Reported measurements

## AlSb (impurity concentration 1e16 cm-3, 300 K)
Experimental results
hole mobility: 410 cm²/(V s)

## CdSb (300 K)
Experimental results
hole mobility: 1000 cm²/(V s)

## Cs3Sb
Experimental results
hole mobility: 10 cm²/(V s)

## Mg2Sn (298 K)
Experimental results
hole mobility: 250 cm²/(V s)

## C (Fd-3m, polycrystal, diamond)
Experimental results
hole mobility: 480 cm²/(V s)

## GaN (p-type Mg-doped, hole concentration above 5e18 cm-3, approximate)
Experimental results
hole mobility: 3 cm²/(V s)

## BaTiO3 (KF flux grown, as-grown, drift, 298 K)
Experimental results
hole mobility: 0.0003 cm²/(V s)

## CdS (purest material available, drift, 300 K)
Experimental results
hole mobility: 50 cm²/(V s)

## SiC (lightly doped, 300 K)
Experimental results
hole mobility: 50 cm²/(V s)

## GaSb (film, 1e+15 carriers per cm³, highest reported, undoped p-type epilayer, 77 K)
Experimental results
hole mobility: 6500 cm²/(V s)

## Cu2ZnSnS4 (film, 2.2e+18 carriers per cm³, reactively sputtered)
Experimental results
hole mobility: 1.4 cm²/(V s)

## Ge0.9Mn0.1Te (2.3e+21 carriers per cm³, p-type, nominal composition, 298 K)
Experimental results
hole mobility: 3.44 cm²/(V s)

## Cd0.23Hg0.77Te (film, 2e+15 carriers per cm³, p-type at 40 K, as-grown by MBE at 180 C, Hall, 40 K)
Experimental results
hole mobility: 660 cm²/(V s)

## Pb0.8Sn0.2Te (7e+16 carriers per cm³, p-type, 77 K)
Experimental results
hole mobility: 15700 cm²/(V s)

## Se (very pure, lightly doped, 298 K)
Experimental results
hole mobility: 30 cm²/(V s)

## SiC (3C, 300 K)
Experimental results
hole mobility: 30 cm²/(V s)

## InP (intrinsic, nominal value, 298 K)
Experimental results
hole mobility: 150 cm²/(V s)

## Si (highest experimental value, Hall, 300 K)
Experimental results
hole mobility: 495 cm²/(V s)

## SiC (P63mc, 4H, doping 1e16 cm-3, 298 K)
Experimental results
hole mobility: 115 cm²/(V s)

## FeSi2 (β, p-type, maximum of mobility versus temperature, Hall, 74 K)
Experimental results
hole mobility: 1200 cm²/(V s)

## ZnO (film, 2.3e+18 carriers per cm³, p-type, Al-N co-doped, spray pyrolysis)
Experimental results
hole mobility: 0.94 cm²/(V s)

## Ge (purest material, drift, 300 K)
Experimental results
hole mobility: 1800 cm²/(V s)

## IrSb3 (Im-3, skutterudite, 298 K)
Experimental results
hole mobility: 1500 cm²/(V s)

## GaAs (1.9e+16 carriers per cm³, p-type, neutron-transmutation doped, compensated, annealed 830 C, Hall, 298 K)
Experimental results
hole mobility: 337 cm²/(V s)